Measured properties

Q: What thermal conductivity has been measured for Ce (100 K)?
A: 6 W/(m K).

Q: What thermal conductivity has been measured for Sn (commercially pure metal, 293 K)?
A: 73 W/(m K).

Q: What thermal conductivity has been measured for Fe (1073 K)?
A: 30 W/(m K).

Task: give the experimental result for U3Si2 (P4/mbm, β, D5a).
Answer: thermal conductivity 15 W/(m K)

Q: What thermal conductivity has been measured for Ge0.88Mn0.1Sb0.02Te (lattice part, nominal composition, 298 K)?
A: 2 W/(m K).

Task: give the experimental result for CeRu4Sn6 (I-42m, approximate maximum of total conductivity, essentially isotropic, 28 K).
Answer: thermal conductivity 6.3 W/(m K)

Task: give the experimental result for BeO (P63mc, ceramic, wurtzite).
Answer: thermal conductivity 285 W/(m K)

Q: What thermal conductivity has been measured for Fe (473 K)?
A: 62 W/(m K).

Q: What thermal conductivity has been measured for Lu2SiO5 (C2/c, Yb-doped laser crystal)?
A: 5.3 W/(m K).

Q: What thermal conductivity has been measured for Ag (solid metal)?
A: 425 W/(m K).

Task: give the experimental result for C (Fd-3m, diamond, type I, 0.1-0.2% nitrogen, 293 K).
Answer: thermal conductivity 900 W/(m K)

Q: What thermal conductivity has been measured for Al (99% pure, 103 K)?
A: 220 W/(m K).

Q: What thermal conductivity has been measured for S (77 K)?
A: 0.67 W/(m K).

Task: give the experimental result for AgCl (fcc, 142 K).
Answer: thermal conductivity 2.2 W/(m K)

Q: What thermal conductivity has been measured for Mg (673 K)?
A: 147 W/(m K).

Task: give the experimental result for Sr.
Answer: thermal conductivity 38 W/(m K)